{"formula": "CaAl12O19 (at 589 nm, hexagonal, very little SiO2, TiO2 and Fe2O3 impurity, along c)", "source": "measured", "refractive index": 1.75}
{"formula": "CaCO3 (R-3c, at 396 nm, calcite, relative to air, in the basal plane)", "source": "measured", "refractive index": 1.6833}
{"formula": "NiSO4(NH4)2SO4(H2O)6 (at 589 nm, monoclinic)", "source": "measured", "refractive index": 1.5007}
{"formula": "Zn2SiO4 (at 589 nm, willemite, greatest principal value)", "source": "measured", "refractive index": 1.719}
{"formula": "Al2O3 (at 632.8 nm, sapphire, in the basal plane)", "source": "measured", "refractive index": 1.766}
{"formula": "NH4Nd(SO4)2(H2O)4 (P21/c, at 589.3 nm, middle principal value)", "source": "measured", "refractive index": 1.54}
{"formula": "Ag (at 580 nm)", "source": "measured", "refractive index": 0.0496}
{"formula": "Nb (at 488 nm)", "source": "measured", "refractive index": 2.83}
{"formula": "TiO2 (film, antireflection coating material)", "source": "measured", "refractive index": 2.62}
{"formula": "Fe (at 10600 nm)", "source": "measured", "refractive index": 5.97}
{"formula": "NH4H2AsO4 (at 589 nm, tetragonal, in the basal plane)", "source": "measured", "refractive index": 1.577}
{"formula": "Y3Al5O12 (Ia-3d, Ce-doped laser host)", "source": "measured", "refractive index": 1.83}